compound	unit cell (experimental)
MgP4 (powder, CdP4 type, monoclinic)	a = 5.15 Å, b = 5.1 Å, c = 7.5 Å
ZnIn2S4 (polytype XXIVa)	a = 3.85 Å, c = 296.16 Å
ErNiGa (TiNiSi type)	a = 6.77 Å, b = 4.25 Å, c = 7.31 Å
Mn3Si2Te6 (hexagonal)	a = 7.03 Å
ThO (fcc)	a = 5.3 Å
Li3Sb (P63/mmc, α, Na3As type, high-temperature modification)	a = 4.7 Å, c = 8.31 Å
V3Sn (cubic)	a = 4.94 Å
Ni0.622P0.005Sn0.373 (P63/mmc, Ni3Sn2 HT, InNi2 type, composition from microprobe)	a = 4.13 Å, c = 5.21 Å
La0.35Pr0.35Ca0.3MnO3 (film, tetragonally distorted perovskite, perovskite subcell (c/2), strained 60 nm film on LaAlO3)	c = 3.87 Å
Eu0.556Mg0.67Al10.33O17 (β''-Al2O3)	a = 5.63 Å, c = 33.19 Å
Ca9(UO2)4(CO3)13(H2O)28 (markeyite)	a = 17.97 Å, b = 18.47 Å, c = 10.11 Å
NaBiS2 (Fm-3m, B1)	a = 5.76 Å
LuMnO3 (P63cm, hexagonal)	a = 6.05 Å, c = 11.41 Å
K2S(SO3)2	a = 9.77 Å, b = 13.63 Å, c = 5.76 Å
Zr3V3O (hydrogen-free compound)	a = 12.17 Å
Po (R-3m, above 348 K, hexagonal axes)	a = 5.09 Å, c = 4.93 Å
TiO1.06 (powder, cubic, quenched from 1000 C, vacancy-containing, 298 K)	a = 4.17 Å
Na2GeS2(OH)2(H2O)5 (orthorhombic)	a = 10.75 Å, b = 13.79 Å, c = 14.15 Å
Ba(Ca0.5U0.5)O3 (perovskite, (NH4)3FeF6 type)	a = 8.67 Å
Ni2In (P63/mmc, B82)	a = 4.18 Å, c = 5.13 Å
Pd3Ag2S (P4332, coldwellite, cubic)	a = 7.25 Å
Pb5S2I6	a = 14.28 Å, b = 4.45 Å, c = 14.48 Å
NaNiFe2(AsO4)3	a = 7.06 Å, b = 9.38 Å, c = 19.63 Å
CdSiAs2 (I-42d, chalcopyrite, 298 K)	a = 5.88 Å, c = 10.88 Å